Reported measurements

- ZrN: density (measured) 7.32 g/cm³
- Fe(UO2)2(AsO4)2(H2O)8 (meta-kahlerite, measured specific gravity): density (measured) 3.77 g/cm³
- BaCa(CO3)2 (barytocalcite): density (measured) 3.65 g/cm³
- Se (amorphous, red amorphous powder): density (measured) 4.25 g/cm³